The accepted value for the gap of Tl2GeSe3 is about 1.7 eV.

CdGa2S2Se2 has a gap of approximately 2.67 eV.